Reported measurements

| compound | refractive index, measured |
|---|---|
| LiAlSi2O6 (at 589 nm, γ-spodumene (β-quartz type), flux grown, slightly silica-deficient, 0.4-0.5 wt.% V, least principal value) | 1.521 |
| ZnSe (film, sputtered film, visible range) | 2.6 |
| MgF2 (P42/mnm, at 587.56 nm, sellaite, along c, 292.65 K) | 1.3896 |
| Na3(SO4)(NO3)(H2O) (at 589 nm, darapskite, single listed index) | 1.481 |
| TiO2 (P42/mnm, at 480 nm, rutile, in the basal plane) | 2.75 |
| ZnS (film) | 2.4 |
| SiO2 (amorphous, film, at 632.8 nm, deposited) | 1.43 |
| GaAs (F-43m, at 10600 nm, zincblende) | 3.27 |